Measured properties

TiSi2 (film, co-sputtered film, 298 K) | lab-measured | resistivity 25 μΩ cm
Au (electrical conductivity, 293 K) | lab-measured | resistivity 2.1 μΩ cm
Ga (orthorhombic, along c, 77.55 K) | lab-measured | resistivity 10 μΩ cm
Ag4Sn (Mg type (hP2)) | lab-measured | resistivity 58 μΩ cm
TiN (293 K) | lab-measured | resistivity 12 μΩ cm
Cu0.990Zn0.010 (polycrystal, 273 K) | lab-measured | resistivity 1.8 μΩ cm
Ce (face-centered cubic, 273 K) | lab-measured | resistivity 77 μΩ cm
LaB6 (approximate value, 773 K) | lab-measured | resistivity 28 μΩ cm
YC2 | lab-measured | resistivity 30 μΩ cm
TaC (Fm-3m, NaCl type) | lab-measured | resistivity 15 μΩ cm
Li (polycrystal, 373.2 K) | lab-measured | resistivity 12 μΩ cm
Ti (298 K) | lab-measured | resistivity 43 μΩ cm
Sn (tetragonal, in the basal plane, 293 K) | lab-measured | resistivity 9.9 μΩ cm
Zn (293 K) | lab-measured | resistivity 6.3 μΩ cm
Al (99% Al, 291 K) | lab-measured | resistivity 3.2 μΩ cm
Nb (Im-3m, bcc, 77 K) | lab-measured | resistivity 2.7 μΩ cm